Laboratory data

By experiment, one obtains for BaMg2Pb2 (P4/nmm, CaBe2Ge2 type) a density of 6.5 g/cm³.
By experiment, one obtains for Ca3(SiO3OH)2(H2O)2 (Cc, afwillite, calculated from X-ray cell) a density of 2.643 g/cm³.
Measurements on Ga(OH)3 yield a density of 3.8 g/cm³.
By experiment, one obtains for RbBa2GeS4Cl (monoclinic, calculated from X-ray cell) a density of 3.878 g/cm³.
By experiment, one obtains for Ca2B6O11(H2O)5 (P21/c, colemanite, phase I, 298 K) a density of 2.42 g/cm³.
Measurements on Cu (wire, 293 K) yield a density of 8.96 g/cm³.
Measurements on Na4SnS4 (tetragonal, calculated from X-ray cell) yield a density of 2.637 g/cm³.
By experiment, one obtains for PbSO4 (anglesite, average for mineral) a density of 6.3 g/cm³.
Measurements on Zn4(PO4)2(OH)2(H2O)3 (spencerite) yield a density of 3.145 g/cm³.
By experiment, one obtains for Sr(NO2)2 a density of 2.867 g/cm³.
Measurements on YB4 (tetragonal, theoretical (X-ray) density) yield a density of 4.36 g/cm³.
Measurements on ZrC (cubic, theoretical) yield a density of 6.56 g/cm³.
Measurements on TiO2 (P42/mnm, rutile, natural crystal, approximate specific gravity) yield a density of 4.25 g/cm³.
Measurements on LaBr3 (hexagonal, Ce-doped scintillator host) yield a density of 5.1 g/cm³.
By experiment, one obtains for KBF4 (293 K) a density of 2.498 g/cm³.
Measurements on NaVO3 (Cc, ferroelectric monoclinic) yield a density of 2.92 g/cm³.
Measurements on La (α, hexagonal, 293 K) yield a density of 6.17 g/cm³.
Measurements on CaTiSiO5 (sphene, natural, minor Nb, Sr and rare earths) yield a density of 3.54 g/cm³.
By experiment, one obtains for Al2Si2O5(OH)4 (Cc, dickite, from X-ray cell) a density of 2.619 g/cm³.
By experiment, one obtains for Sr(Cr0.5Sb0.5)O3 (perovskite-type) a density of 6.08 g/cm³.
Measurements on Dy (293 K) yield a density of 8.6 g/cm³.
By experiment, one obtains for MgSiO3 (R-3, ilmenite, 298 K) a density of 3.8 g/cm³.
Measurements on KI (120 K) yield a density of 3.159 g/cm³.
Measurements on Ca(UO2)4(SO4)2(OH)6(H2O)6 (rabejacite, measured specific gravity) yield a density of 4.1 g/cm³.
Measurements on AsS (α (realgar), 292 K) yield a density of 3.506 g/cm³.
By experiment, one obtains for La2(CO3)3(H2O)8 a density of 2.65 g/cm³.
Measurements on FeS2 (Pnnm, marcasite, mineral specific gravity) yield a density of 4.9 g/cm³.
By experiment, one obtains for Rb3Bi (cubic, X-ray density) a density of 4.27 g/cm³.
By experiment, one obtains for Ca2Y2(CO3)4(OH)2(H2O)3 (P41212, kamphaugite-(Y), calculated from unit cell) a density of 3.14 g/cm³.
By experiment, one obtains for MnFe2O4 (spinel) a density of 5 g/cm³.
Measurements on Na0.55WO3 (perovskite) yield a density of 7.23 g/cm³.
Measurements on Yb (298 K) yield a density of 6.966 g/cm³.